Experimental results

By experiment, one obtains for DyBa2Cu3O7 (orthorhombic YBa2Cu3O7 type, as prepared, oxygen content 7-y) a Curie-Weiss temperature of -7 K.
By experiment, one obtains for Yb2Ti2O7 (Fd-3m, pyrochlore, approximate value) a Curie-Weiss temperature of 0.65 K.
By experiment, one obtains for Co (Fm-3m, β (fcc, A1), approximate value) a Curie-Weiss temperature of 1420 K.
By experiment, one obtains for CrK(SO4)2(H2O)12 a Curie-Weiss temperature of 0 K.
Measurements on Co0.48Ga0.52 (slow-cooled) yield a Curie-Weiss temperature of -100 K.
Measurements on DyMn2 (Fd-3m, C15) yield a Curie-Weiss temperature of -15 K.
Measurements on Mn0.75Zn0.25F2 (P42/mnm, rutile, Curie-Weiss fit 76-295 K) yield a Curie-Weiss temperature of -76 K.
By experiment, one obtains for Ni(OH)2 (Curie-Weiss fit 90-300 K) a Curie-Weiss temperature of 36 K.
By experiment, one obtains for Rb2FeF5 a Curie-Weiss temperature of -125 K.
Measurements on CrCl3 yield a Curie-Weiss temperature of 30 K.
Measurements on Bi1.6Cr0.8Nb1.6O7 (Fd-3m, pyrochlore, Curie-Weiss fit at or below 150 K; oxygen content 7-δ) yield a Curie-Weiss temperature of -3.6 K.
By experiment, one obtains for Er (hexagonal, in the basal plane) a Curie-Weiss temperature of 32 K.
By experiment, one obtains for URu2Si2 a Curie-Weiss temperature of -65 K.
Measurements on CoSO4 (fit to data above 0 C) yield a Curie-Weiss temperature of -30 K.
By experiment, one obtains for ErNiAl (Fe2P type) a Curie-Weiss temperature of -1 K.
By experiment, one obtains for Gd0.343Er0.657 (fit above 180 K) a Curie-Weiss temperature of 150 K.